Experimental results

According to lab measurements, C (Fd-3m, (111) face, diamond, clean 2x1 reconstructed surface) has an electron affinity of 0.38 eV. According to lab measurements, GaN (n-type) has an electron affinity of 4.11 eV.